Measured properties

As measured, CdS (donor, interstitial, for Na) is found to have a defect level below the conduction band of 31.5 meV.
As measured, ZnO (donor, Zn site, for In) is found to have a defect level below the conduction band of 63 meV.
CdTe (donor, Te site, extrapolated from excited-state series, for Cl) was studied experimentally, and its defect level below the conduction band equals 14.48 meV.
GaP (deep donor, from free-to-bound no-phonon threshold and assumed gap of 2.343 eV, for O, 87 K) was studied experimentally, and its defect level below the conduction band equals 898 meV.
As measured, Si (A centre, for oxygen-vacancy pair) is found to have a defect level below the conduction band of 180 meV.
As measured, GaN (film, donor, Si-implanted, for Si) is found to have a defect level below the conduction band of 29 meV.
Si (donor, 1s(A1) ground state, for Sb) was studied experimentally, and its defect level below the conduction band equals 42.68 meV.
As measured, Si (double donor, neutral centre (0/+), isolated, ground state 1s(A1), for S) is found to have a defect level below the conduction band of 318.4 meV.
As measured, SiC (F-43m, 3C, donor, C site, low temperature, for N) is found to have a defect level below the conduction band of 53.6 meV.
Si (double donor, neutral Te0 (B-center), excited-state offset from effective-mass theory added, for Te, 5 K) was studied experimentally, and its defect level below the conduction band equals 198.8 meV.
As measured, SiC (P63mc, 4H, donor, hexagonal site, for N) is found to have a defect level below the conduction band of 66 meV.
Ge (double donor, singly positively charged state, for Se, 15 K) was studied experimentally, and its defect level below the conduction band equals 512 meV.
Ga2O3 (C2/m, β, donor, donor density 1.3e17 cm-3, CZ bulk, for Si) was studied experimentally, and its defect level below the conduction band equals 30 meV.
As measured, C (Fd-3m, film, diamond, donor, from donor-acceptor pair spectra taking B acceptor at 370 meV, for P) is found to have a defect level below the conduction band of 650 meV.
Si (neutral donor, ionization energy, for Sb) was studied experimentally, and its defect level below the conduction band equals 42.51 meV.
CdS (donor, S site, for I) was studied experimentally, and its defect level below the conduction band equals 32.1 meV.
ZnSe (donor, Se site, for F) was studied experimentally, and its defect level below the conduction band equals 29.3 meV.
Ge (donor, ground 1s(A1) state, for Sb) was studied experimentally, and its defect level below the conduction band equals 10.32 meV.
GaP (donor, P site, thermal ionization, extrapolated to infinite dilution, for S) was studied experimentally, and its defect level below the conduction band equals 105 meV.
As measured, Si (donor, ground state 1s(A1), for Bi) is found to have a defect level below the conduction band of 70.98 meV.
GaP (isoelectronic electron trap, for N) was studied experimentally, and its defect level below the conduction band equals 8 meV.
C (Fd-3m, film, diamond, donor, ground state, for P) was studied experimentally, and its defect level below the conduction band equals 604 meV.
As measured, Ge (shallow single donor, quenched from 400 C, for O-H complex, 4 K) is found to have a defect level below the conduction band of 12.46 meV.
Ga2O3 (β, shallow donor, for Ge) was studied experimentally, and its defect level below the conduction band equals 30 meV.
As measured, Ge (donor, for Bi) is found to have a defect level below the conduction band of 12.7 meV.
Ga2O3 (C2/m, film, 9.6e+15 carriers per cm³, β, donor, doping-dependent activation energy, for Si) was studied experimentally, and its defect level below the conduction band equals 45.6 meV.
Si (donor, shallowest reported, for P, 300 K) was studied experimentally, and its defect level below the conduction band equals 45 meV.
GaAs (shallow donor, 1s ground state, for Si) was studied experimentally, and its defect level below the conduction band equals 5.81 meV.
GaAs (donor, for S) was studied experimentally, and its defect level below the conduction band equals 5.87 meV.
SiC (P63mc, 4H, donor, level D2, for N) was studied experimentally, and its defect level below the conduction band equals 100 meV.
As measured, CdS (donor, for In) is found to have a defect level below the conduction band of 33.8 meV.
Ge (for Ni) was studied experimentally, and its defect level below the conduction band equals 310 meV.